[measured] Os (along a, 323 K): linear thermal expansion coefficient = 4.6 10⁻⁶/K